IrCr₃ is a metal, with no band gap. Cr₃Os is a metal, with no band gap. CrTe is a metallic conductor, and has no band gap. Eg(CrVO₄) = 2.6 eV.